Experimental results

According to lab measurements, MgB12 has a melting point of 2200 °C.
According to lab measurements, LaHg (congruent) has a melting point of 1100 °C.
In the laboratory, Pd0.453Ni0.547 (solidus and liquidus coincide; 40 wt% Ni) shows a melting point of 1237 °C.
In the laboratory, Mn2P (hexagonal) shows a melting point of 1327 °C.
According to lab measurements, K2Mg2(SO4)3 (P213, langbeinite) has a melting point of 930 °C.
According to lab measurements, TiC has a melting point of 3160 °C.
According to lab measurements, In3Cl4 (incongruent) has a melting point of 265 °C.
According to lab measurements, RbMnCl3 has a melting point of 552 °C.
In the laboratory, TlP3 shows a melting point of 418 °C.
According to lab measurements, Ni3Al (Pm-3m, L1_2) has a melting point of 1397 °C.
According to lab measurements, Rb3PuCl6 (congruent) has a melting point of 744 °C.
In the laboratory, BaHCl (P4/nmm, PbFCl type) shows a melting point of 850 °C.
According to lab measurements, TiB2 (P6/mmm, AlB2 type) has a melting point of 3225 °C.
In the laboratory, Au (approximate) shows a melting point of 1065 °C.
In the laboratory, Pa shows a melting point of 1572 °C.
According to lab measurements, Ba (bcc) has a melting point of 729 °C.